Experimental results

In the laboratory, ThGeS (powder, tetragonal, X-ray density) shows a density of 8.4 g/cm³.
According to lab measurements, C (Fd-3m, diamond, gem, specific gravity) has a density of 3.5 g/cm³.
According to lab measurements, Cu2CoSnSe4 (tetragonal, X-ray density) has a density of 5.7 g/cm³.
According to lab measurements, Nb (Im-3m, bcc, theoretical (X-ray) density, 298 K) has a density of 8.6 g/cm³.
In the laboratory, SrCO3 (Pnma, strontianite, aragonite type, specific gravity) shows a density of 3.7 g/cm³.
In the laboratory, PbClF (matlockite) shows a density of 7 g/cm³.
In the laboratory, CuIr2S4 (Fd-3m, cuproiridisite) shows a density of 7.8 g/cm³.
According to lab measurements, H2SeO4 (given as specific gravity) has a density of 3 g/cm³.
According to lab measurements, CoI2 has a density of 5.6 g/cm³.
In the laboratory, CsV(SO4)2(H2O)12 (alum) shows a density of 2 g/cm³.
According to lab measurements, Pb3(CO3)2(OH)2 (P31m, hydrocerussite) has a density of 6.7 g/cm³.
In the laboratory, Cu6Ag2Pb25Bi26S68 (neyite, experimental density) shows a density of 7 g/cm³.
In the laboratory, Cu2(PO4)(OH) (Pnnm, libethenite, calculated from unit cell) shows a density of 3.9 g/cm³.
In the laboratory, Ge (Fd-3m, diamond cubic, solid at melting point, 1210 K) shows a density of 5.2 g/cm³.
According to lab measurements, PdBr2 (P21/c, monoclinic P2_1/c) has a density of 5.4 g/cm³.
In the laboratory, GeBi2Te4 (hexagonal, experimental density) shows a density of 7.5 g/cm³.